{"formula": "C6Eu (stage-1 graphite intercalation compound, uncertainty 5 K, along c)", "source": "measured", "Curie-Weiss temperature [K]": 3}
{"formula": "Gd2PdSi3", "source": "measured", "Curie-Weiss temperature [K]": 33}